Experiment gives Nb5Ge3 (I4/mcm, W5Si3 type, shortest, Nb(1) chains along c, for Nb-Nb) a bond length of 2.6 Å. Experiment gives MnSeO3 (Pnma, orthorhombic, distorted perovskite type, mean of MnO6 octahedron, for Mn-O) a bond length of 2.2 Å. Experiments find that Ni2P2O7 (P21/c, α, mean over six-coordinated metal site, for Ni-O, 298 K) has a bond length of 2.1 Å. Experiments find that Cs3AlAs2 (P21/c, terminal As, for Al-As) has a bond length of 2.3 Å. Experiment gives HgS (F-43m, sphalerite, for Hg-S) a bond length of 2.5 Å. Experiment gives NaPF6 (Fm-3m, powder, for P-F) a bond length of 1.6 Å. Experiments find that SnWO4 (polycrystal, α, RDF peak of four nearest O in distorted WO6 octahedron, 0 GPa, for W-O, 298 K) has a bond length of 1.8 Å. Experiment gives Sb (rhombohedral, for Sb-Sb) a bond length of 2.9 Å. Experiment gives Mg2SiO4 (Pnma, forsterite, Si-O(3) bond, for Si-O, 1873 K) a bond length of 1.6 Å. Experiments find that Ce5Rh3 (Pu5Rh3 type, minimum Ce-Ce spacing, for Ce-Ce) has a bond length of 3.5 Å. Experiments find that Pb3ZnNb2O9 (R3m, rhombohedral perovskite, nearer of two fitted oxygen shells, for Pb-O) has a bond length of 2.5 Å. Experiment gives Mg(PO2Cl2)2(POCl3)2 (P-1, P(2)-Cl(6), POCl3 group, for P-Cl) a bond length of 1.9 Å. Experiment gives YTa0.85Nb0.15O4 (powder, M' (monoclinic), shortest of three distances, mixed Ta/Nb site, doped with Eu3+ and Tb3+, for Ta-O) a bond length of 1.9 Å. Experiments find that Pu6Co (I4/mcm, U6Mn type, for Pu-Pu) has a bond length of 2.7 Å. Experiments find that Mn2Sb (P4/nmm, Cu2Sb type, Mn(I)-Mn(II) distance, for Mn-Mn) has a bond length of 2.8 Å. Experiment gives SmTe (Fm-3m, NaCl type (B1), for Sm-Te) a bond length of 3.3 Å. Experiment gives K2MoO4 (C2/m, for Mo-O) a bond length of 1.8 Å. Experiment gives Zn (for Zn-Zn, in the basal plane) a bond length of 2.7 Å. Experiments find that Ca3(PO4)2 (average P-O bond length, for P-O) has a bond length of 1.5 Å. Experiments find that MnSO4 (shortest in octahedron, for Mn-O) has a bond length of 2.1 Å. Experiments find that Ta6S (C2/c, shortest Ta-S distance, for Ta-S) has a bond length of 2.4 Å. Experiments find that K4Re2OCl10(H2O) (bridging O in M-O-M, for Re-O) has a bond length of 1.9 Å. Experiment gives Ba2FeMoO6 (I4/mmm, tetragonal double perovskite, apical O1, two bonds, for Fe-O, 290 K) a bond length of 2.1 Å. Experiment gives MnO2 (P42/mnm, rutile (β), equatorial, for Mn-O, 298 K) a bond length of 1.9 Å. Experiment gives MnF3 (shortest of three distances, for Mn-F) a bond length of 1.8 Å. Experiment gives SiO2 (high quartz, for Si-O, 848 K) a bond length of 1.6 Å. Experiments find that La2(SO4)3(H2O)9 (P63/m, La(2)-O(2), nine-coordinate La site, for La-O) has a bond length of 2.5 Å. Experiment gives (NH4)2Ce(NO3)6 (N-O(1), metal-coordinated oxygen of one nitrate, for N-O) a bond length of 1.3 Å. Experiment gives Pt (for Pt-Pt) a bond length of 2.8 Å. Experiment gives Fe0.5Ni0.5Sb3 (Im-3, skutterudite, for (Fe,Ni)-Sb, 298 K) a bond length of 2.5 Å. Experiments find that K3MoF6 (perovskite type, for Mo-F) has a bond length of 2 Å. Experiment gives Nd2WO6 (C2/c, monoclinic, scheelite-related, shortest of several, for W-O) a bond length of 1.8 Å.